Values from experiment

Researchers measured Cu4Mn3Bi4 (Fm-3m, powder, from lattice constant, 80 K) and found that its density is 9.3 g/cm³.
When B4C (ceramic, bulk ceramic) is measured, the density is 2.5 g/cm³.
Researchers measured BaGa2SnSe6 (trigonal, X-ray density, 153 K) and found that its density is 5.3 g/cm³.
When Ca2BAsO4(OH)4 (cahnite) is measured, the density is 3.1 g/cm³.
Researchers measured SiC (P63mc, 4H) and found that its density is 3.2 g/cm³.
When HgS (red, hexagonal, 298 K) is measured, the density is 8.2 g/cm³.
Researchers measured EuS (Fm-3m, powder, NaCl type, 303 K) and found that its density is 5.8 g/cm³.
When SiO2 (amorphous, fused quartz, initial density of shock specimen) is measured, the density is 2.2 g/cm³.
When Be3P2 (anti-Mn2O3 type, 298 K) is measured, the density is 2.2 g/cm³.
When GaN (P63mc, hexagonal) is measured, the density is 6.1 g/cm³.
Researchers measured ZnMoTeO6 (orthorhombic, from X-ray cell) and found that its density is 5.4 g/cm³.
When Ca3Al2(OH)12 (hydrogarnet, printed as relative density) is measured, the density is 2.5 g/cm³.
When ZnS (sphalerite) is measured, the density is 4.2 g/cm³.
Researchers measured W (wire) and found that its density is 19 g/cm³.
When Mn9(AsO3)(AsO4)2(OH)9(H2O)2 (Pnma, synadelphite, measured specific gravity) is measured, the density is 3.6 g/cm³.
When Fe0.938Si0.062 (Fe-3.2 wt% Si, grain-oriented) is measured, the density is 7.7 g/cm³.